Laboratory data

composition	unit cell (measured)
K11Al11Si11O44(H2O)16 (powder, zeolite F, tetragonal, hydrated, cell dimensions uncertain)	a = 10.4 Å, c = 13.9 Å